{"formula": "LiIO3 (at 632.8 nm, α, in the basal plane)", "source": "experimental", "refractive index": 1.88}
{"formula": "SiC (at 589 nm, along c, 298 K)", "source": "experimental", "refractive index": 2.697}
{"formula": "BiF3 (at 10000 nm)", "source": "experimental", "refractive index": 1.64}
{"formula": "Mg4(OH)2Si6O15(H2O)5 (at 589 nm, sepiolite, mineral, anisotropic)", "source": "experimental", "refractive index": 1.52}
{"formula": "CaTiSiO5 (titanite, green light, middle principal value)", "source": "experimental", "refractive index": 1.932}
{"formula": "LiNbO3 (at 3.189e+06 nm, microwave, at 94 GHz, along c)", "source": "experimental", "refractive index": 5.2}
{"formula": "Mn (at 548.6 nm)", "source": "experimental", "refractive index": 2.39}
{"formula": "LiNbO3 (at 1064 nm, doped 0.34 at% Nd, 2.56 mol% MgO, in the basal plane)", "source": "experimental", "refractive index": 2.23}
{"formula": "Na2Si2O5 (at 589 nm, least principal value)", "source": "experimental", "refractive index": 1.5}
{"formula": "Mg2SiO4 (Pnma, at 589 nm, forsterite, middle principal value)", "source": "experimental", "refractive index": 1.651}
{"formula": "LiIO3 (at 2249.3 nm, along c, 298 K)", "source": "experimental", "refractive index": 1.705}
{"formula": "Ca6Si3O12(H2O) (at 589 nm, greatest principal value)", "source": "experimental", "refractive index": 1.664}